Laboratory data

EuMo6S8 (triclinic low-temperature, 40 K) | measured | unit cell a = 6.47 Å, b = 6.57 Å, c = 6.6 Å
B10H14 | measured | unit cell a = 14.55 Å, b = 20.88 Å, c = 5.68 Å
Ti2Rh (I4/mmm, MoSi2 type, alloy with 30 at.% Rh) | measured | unit cell a = 3.06 Å, c = 9.81 Å
Ho3InS6 (Sm3InS6 type) | measured | unit cell a = 16.8 Å, b = 13.77 Å, c = 3.96 Å
EuBa2Cu3O6.85 (powder, 293 K) | measured | unit cell a = 3.85 Å, b = 3.91 Å, c = 11.74 Å
Mg3.75Fe1.25Si3Al2O10(OH)8 (clinochlore) | measured | unit cell a = 5.3 Å, b = 9.3 Å, c = 14.3 Å
BiFe0.8Co0.2O3 (R3c, film, 300 K) | measured | unit cell a = 5.58 Å, c = 13.8 Å
Ce4Fe4C7 (powder, tetragonal) | measured | unit cell a = 7.22 Å, c = 5.82 Å
Pb4Sb6S13 (robinsonite, monoclinic) | measured | unit cell a = 23.64 Å
Ce (P63/mmc, dhcp, along c) | measured | unit cell c = 11.92 Å
O2 (cubic, 48 K) | measured | unit cell a = 6.84 Å
MgS (face-centred cubic) | measured | unit cell a = 5.19 Å
Mg2Si (film, cubic) | measured | unit cell a = 6.39 Å
Gd2O2S (P-3m1, powder) | measured | unit cell a = 3.85 Å, c = 6.64 Å
BaB6 | measured | unit cell a = 4.26 Å
BaC2 (C11, face-centred tetragonal cell) | measured | unit cell a = 6.22 Å, c = 7.06 Å
CdCrF5 (CaFeF5 type) | measured | unit cell a = 5.42 Å, b = 9.98 Å, c = 7.47 Å
TbNi5Ge3 (YNi5Si3 type) | measured | unit cell a = 19.07 Å, b = 3.87 Å, c = 6.79 Å
Cs0.5Rb0.5CoF3 (P63/mmc, 6L hexagonal perovskite) | measured | unit cell a = 5.99 Å, c = 14.51 Å
RuAsS (arsenopyrite type, 298 K) | measured | unit cell c = 6.02 Å
K3Mn2Cl7 (tetragonal) | measured | unit cell a = 5.03 Å, c = 25.32 Å
LaNi3.55Mn0.4Al0.3Co0.75 (P6/mmm, CaCu5 type, annealed at 1000 °C for 12 days) | measured | unit cell a = 5.07 Å, c = 4.04 Å
ScAsO4(H2O)2 (orthorhombic, ScPO4·2H2O type) | measured | unit cell a = 5.64 Å, b = 10.47 Å, c = 9.36 Å
La (α hcp, 298 K) | measured | unit cell a = 3.75 Å